Reported measurements

Be (P63/mmc, α, hcp, in the basal plane) | lab-measured | Poisson's ratio 0.035
Bi (polycrystal) | lab-measured | Poisson's ratio 0.333
Sn (polycrystal, annealed, commercial purity) | lab-measured | Poisson's ratio 0.36
CaO (Fm-3m, rock salt, Hill average of single-crystal constants, 273 K) | lab-measured | Poisson's ratio 0.223
Nb (298 K) | lab-measured | Poisson's ratio 0.39
Ag (polycrystal, rod, 291 K) | lab-measured | Poisson's ratio 0.38
Pd (Fm-3m, fcc) | lab-measured | Poisson's ratio 0.385
B4C (ceramic, sintered and HIPed, porosity below 0.5%, 22.5 mass% C (slight carbon excess)) | lab-measured | Poisson's ratio 0.18
Si (in {100} plane, along [110]) | lab-measured | Poisson's ratio 0.064
Ti2AlC0.5N0.5 (MAX phase, hexagonal) | lab-measured | Poisson's ratio 0.18
Al (polycrystal, cast, rough value) | lab-measured | Poisson's ratio 0.3
LiYF4 | lab-measured | Poisson's ratio 0.33
InP (F-43m, zincblende, transverse strain along [1-10], derived from measured elastic constants, along [001], 300 K) | lab-measured | Poisson's ratio 0.36
Sb (293 K) | lab-measured | Poisson's ratio 0.33
Si3N4 (ceramic, hot-pressed, mean over range, 300 to 1260 K) | lab-measured | Poisson's ratio 0.27
Al67Zr25Fe8 (Pm-3m, L1_2) | lab-measured | Poisson's ratio 0.22
CaMgSi2O6 (diopside, average over crystal directions, 298 K) | lab-measured | Poisson's ratio 0.26
Ce (Fm-3m, γ, fcc) | lab-measured | Poisson's ratio 0.24
Pb (fcc, tension along [111], derived from measured elastic constants, along [111], 298 K) | lab-measured | Poisson's ratio 0.35
Y (isotropic mean value) | lab-measured | Poisson's ratio 0.296
InP (F-43m, zincblende, stress along <001>, transverse strain along <010>, from measured elastic constants, along [001], 300 K) | lab-measured | Poisson's ratio 0.357
Pt0.678Rh0.322 (20 wt% Rh, 298 K) | lab-measured | Poisson's ratio 0.342
Cu (fcc) | lab-measured | Poisson's ratio 0.35
Mo (Im-3m, bcc, 298 K) | lab-measured | Poisson's ratio 0.3